Experiments find that W (low-energy term of two-exponential fit, for W, 1703 to 3413 K) has a diffusion prefactor D0 of 0.04 cm²/s. Experiments find that TiC (for C) has a diffusion prefactor D0 of 7 cm²/s.